Values from experiment

Researchers measured Ca10(SiO4)3(SO4)3F2 (apatite, synthetic) and found that its unit cell is a = 9.43 Å, c = 6.93 Å.
Researchers measured Ni1.5V0.5Zr (Fd-3m, C15) and found that its unit cell is a = 7.068 Å.
When SrAl3(PO4)(PO3OH)(OH)6 (R-3m, goyazite, alunite type) is measured, the unit cell is a = 7.015 Å, c = 16.558 Å.
Researchers measured CePt3Si (P4mm, tetragonal) and found that its unit cell is a = 4.072 Å, c = 5.442 Å.
When NiOOH (β) is measured, the unit cell is a = 2.8 Å.
When Pd3P0.80 (cementite type) is measured, the unit cell is a = 5.702 Å, b = 7.537 Å, c = 5.119 Å.
Researchers measured Pb3GeO2(OH)2(SO4)2 (itoite) and found that its unit cell is a = 8.47 Å, b = 5.38 Å, c = 6.94 Å.
When AgFe2S3 (argentopyrite) is measured, the unit cell is a = 6.639 Å, b = 11.463 Å, c = 6.452 Å.
Researchers measured CsGd2Fe4As4O2 (I4/mmm, 12442 type) and found that its unit cell is a = 3.907 Å, c = 32.051 Å.
Researchers measured (BN)0.67C0.33 (cubic, diamond/c-BN type, quenched from high pressure, C fraction 0.30-0.33) and found that its unit cell is a = 3.616 Å.
Researchers measured Hf2TlC (MAX phase) and found that its unit cell is a = 3.32 Å, c = 14.62 Å.
Researchers measured CaZnSiO4(H2O) (clinohedrite) and found that its unit cell is a = 5.09 Å, b = 15.829 Å, c = 5.386 Å.
When TiMn2O4 (Fd-3m, H1_1 (spinel type)) is measured, the unit cell is a = 8.69 Å.
Researchers measured LiFePO4 (powder) and found that its unit cell is a = 10.333 Å, b = 6.006 Å, c = 4.703 Å.
Researchers measured Ag2S (α, monoclinic) and found that its unit cell is b = 6.925 Å.
When Rb2LiGdCl6 (tetragonal elpasolite) is measured, the unit cell is a = 10.388 Å, c = 10.438 Å.
When Al2O3 (θ, β-Ga2O3 type) is measured, the unit cell is b = 2.91 Å.
When CuAsS (lautite) is measured, the unit cell is a = 11.35 Å, b = 5.456 Å, c = 3.749 Å.
When Ca(UO2)2(SiO3OH)2(H2O)5 (beta-uranophane) is measured, the unit cell is a = 13.966 Å, b = 15.443 Å, c = 6.632 Å.
When PdF2 (P42/mnm, rutile) is measured, the unit cell is a = 4.96 Å, c = 3.39 Å.
Researchers measured Fe24AlO6(PO4)17(OH)12(H2O)75 (cacoxenite) and found that its unit cell is a = 27.559 Å, c = 10.55 Å.
Researchers measured DyCu2In (Fm-3m, MnCu2Al type) and found that its unit cell is a = 6.593 Å.
Researchers measured ZrMo2H2.39 (Fd-3m, MgCu2 type, hydrogen content estimated from cell volume) and found that its unit cell is a = 7.826 Å.
When Al2SiO5 (andalusite, 673 K) is measured, the unit cell is a = 7.835 Å, b = 7.929 Å, c = 5.561 Å.
When Sr9Zn4Cu2O14 is measured, the unit cell is a = 22.217 Å, b = 3.612 Å, c = 11.286 Å.
When Na2CaMg5Si8O22F2 (fluor-richterite, monoclinic amphibole) is measured, the unit cell is a = 9.823 Å, b = 17.957 Å, c = 5.268 Å.
Researchers measured (NH4)2(UO2)2(PO4)2(H2O)6 (P4/nnc, uramphite) and found that its unit cell is a = 7.02 Å, c = 18.08 Å.
When Fe3Mo3C (complex cubic, 298 K) is measured, the unit cell is a = 11.11 Å.
When CuAl2O4 (Fd-3m, spinel, synthetic) is measured, the unit cell is a = 8.079 Å.
When NdB6 (Pm-3m, CaB6 type) is measured, the unit cell is a = 4.125 Å.
When Gd (291 K) is measured, the unit cell is c = 5.782 Å.
Researchers measured VOF (P42/mnm, rutile) and found that its unit cell is a = 4.623 Å, c = 3.025 Å.